Laboratory data

composition, source, superconducting temperature [K]
LuOsB2 (Pnma), measured, 2.4